Experiments find that Si (approximate, thermal excitation energy) has a band gap of 1.2 eV. Experiment gives BiTeBr (rhombohedral) a band gap of 0.62 eV. Experiments find that SnTe (direct, 4 K) has a band gap of 0.21 eV. Experiment gives GeBi4Te7 (trigonal) a band gap of 0.21 eV. Experiment gives InN (P63mc, wurtzite, 298 K) a band gap of 0.69 eV. Experiment gives GaAs0.95Sb0.05 (film, liquid-phase epitaxy, photoemission, 300 K) a band gap of 1.33 eV. Experiments find that CdGa2S4 (photoelectric measurements) has a band gap of 3.44 eV. Experiments find that Y2O3 (approximate value) has a band gap of 5.6 eV. Experiment gives AlAs (zincblende, indirect, T up to about 10 K, 10 K) a band gap of 2.23 eV. Experiments find that SiC (2H) has a band gap of 3.3 eV. Experiments find that InP (film, p-type, LPE, 300 K) has a band gap of 1.35 eV. Experiments find that SiC (R3m, 15R) has a band gap of 2.96 eV. Experiments find that Ga0.55Al0.45As (at direct-indirect crossover, 298 K) has a band gap of 1.99 eV. Experiment gives ZnS (P63mc, wurtzite, 2 K) a band gap of 3.91 eV. Experiments find that CsSb has a band gap of 0.61 eV. Experiment gives InSb (intrinsic) a band gap of 0.18 eV.